Reported measurements

## NaAlSi2O6 (jadeite, 298 K)
Experimental results
elastic constant C33: 282 GPa

## TiB2 (hexagonal, 298 K)
Experimental results
elastic constant C33: 440 GPa

## Ca10(PO4)6F2 (fluorapatite, 298 K)
Experimental results
elastic constant C33: 177 GPa

## TeO2
Experimental results
elastic constant C33: 108.5 GPa

## Mg1.8Fe0.2SiO4 (olivine, isothermal, 298 K)
Experimental results
elastic constant C33: 234.2 GPa

## KAl3Si3O10(OH)2 (muscovite, 298 K)
Experimental results
elastic constant C33: 59 GPa

## CaMgSiO4 (monticellite (olivine), 298 K)
Experimental results
elastic constant C33: 184 GPa

## La3Ga5SiO14 (P321, langasite, 1224 K)
Experimental results
elastic constant C33: 228.1 GPa

## Mg2SiO4 (forsterite (olivine), 298 K)
Experimental results
elastic constant C33: 235 GPa

## C (P63/mmc, graphite)
Experimental results
elastic constant C33: 41 GPa

## Al2O3 (sapphire)
Experimental results
elastic constant C33: 496 GPa

## Al2SiO5 (andalusite)
Experimental results
elastic constant C33: 380.1 GPa